{"formula": "H0.5Mn1.25(H2O)2.5BP2O8 (hexagonal, calculated from X-ray cell)", "source": "measured", "density [g/cm³]": 2.462}
{"formula": "MnDy4S7 (C2/m, monoclinic, Y5S7 type)", "source": "measured", "density [g/cm³]": 5.79}